## ZnSe (F-43m, zincblende)
Measured results
unit cell: a = 5.674 Å

## SnBi4Te7 (trigonal)
Measured results
unit cell: a = 4.392 Å

## IRh4Sb12 (Im-3, filled skutterudite, iodine forced into RhSb3 at 300 C, lower crystallinity)
Measured results
unit cell: a = 9.301 Å

## (NH4)2Mn(SO4)2(H2O)6 (Tutton salt)
Measured results
unit cell: a = 9.35 Å, b = 12.74 Å, c = 6.26 Å

## GeO2 (P42/mnm, rutile type)
Measured results
unit cell: a = 4.397 Å, c = 2.862 Å

## N2 (P213, α, at liquid hydrogen temperature)
Measured results
unit cell: a = 5.667 Å

## LaB4 (P4/mbm, ThB4 type)
Measured results
unit cell: a = 7.3 Å, c = 4.17 Å

## Cr (Im-3m, bcc, approximate value)
Measured results
unit cell: a = 2.88 Å

## Na4SnS4 (tetragonal, second modification)
Measured results
unit cell: a = 7.842 Å, c = 6.952 Å

## CeNi2 (Fd-3m, C15 Cu2Mg type)
Measured results
unit cell: a = 7.202 Å

## S (monoclinic, 298 K)
Measured results
unit cell: a = 10.92 Å, b = 10.98 Å

## CoK4(P3O9)2(H2O)7
Measured results
unit cell: a = 22.98 Å, b = 11.869 Å, c = 8.751 Å

## V2O3 (monoclinic, insulating phase, below transition temperature, I2/a cell)
Measured results
unit cell: a = 7.255 Å, b = 5.002 Å, c = 5.548 Å

## AsPd2 (C22, quenched)
Measured results
unit cell: a = 6.65 Å, c = 3.57 Å

## Gd0.15Y0.21Ca0.433Sr0.207MnO3 (300 K)
Measured results
unit cell: a = 5.346 Å, b = 5.374 Å, c = 7.567 Å

## C (graphite)
Measured results
unit cell: a = 2.47 Å